Values from experiment

formula & method & Debye temperature [K] \\
\hline
Y (calorimetric, 293 K) & experiment & 220 \\
NH4Cl (CsCl type, diffraction, 298 K) & experiment & 268 \\
Ba8Ni6Ge40 (calorimetric) & experiment & 253 \\
KTaO3 (Pm-3m, cubic perovskite, elastic) & experiment & 594 \\
KCl (from elastic constants extrapolated to 0 K, elastic, 0 K) & experiment & 236 \\
NbC0.845 (Fm-3m, B1, disordered; acoustic modes only, half the atoms counted, calorimetric) & experiment & 325 \\
Ta (from heat capacity at T near half the Debye temperature, calorimetric) & experiment & 230 \\
Ba8Zn7.62Ge38.38 (clathrate, resistivity) & experiment & 250 \\